Values from experiment

| compound | cohesive energy [kJ/mol], experimental |
|---|---|
| C (graphite, atomization energy) | 717 |
| Yb (enthalpy of atomisation at 298 K, not 0 K, 298 K) | 152 |
| Tc (sublimation enthalpy at 298 K, 298 K) | 678 |
| S (enthalpy of atomisation) | 278 |
| Zn (enthalpy of atomisation) | 130 |
| Nb (enthalpy of atomisation at 298 K, 298 K) | 772 |
| CaO (standard enthalpy of atomisation, 298 K) | 1060 |
| Lu | 427 |
| P (atomisation enthalpy at 298.15 K, 298 K) | 315 |
| Zn (standard enthalpy of atomization at 25 C, most stable form, 298 K) | 131 |
| Ta (enthalpy of atomization at 298 K, 298 K) | 781 |
| Cs (enthalpy of formation of gaseous atoms at 298 K, 298 K) | 79 |